compound	ordered moment (measured) [μB]
PrCo2Si2 (for Pr)	3.19
Y2Fe14BN0.317 (P42/mnm, 16k1 site, for Fe, 300 K)	1.31
LaMnO3.025 (polycrystal, orthorhombic perovskite, ferromagnetic component only, canted structure; cation-deficient, for Mn, 1.5 K)	1.48
Mn2Sb (P4/nmm, Cu2Sb type, Mn2 site, antiparallel to Mn1, for Mn)	3.9
YbSbPd (ordered state below about 1 K, for Yb)	1.3
Dy2O2S (saturation moment, for Dy)	8
Pb2Sr2Tb0.5Ca0.5Cu3O8 (powder, for Tb)	8.8
LiZn0.5Mn1.5O4 (powder, spinel, for Mn, 1.5 K)	1.98